[experimental] FeSO4(H2O)7 (melanterite): unit cell = a = 14.07 Å, b = 6.5 Å, c = 11.04 Å
[experimental] UNCl (P4/nmm, PbFCl type): unit cell = a = 3.98 Å, c = 6.81 Å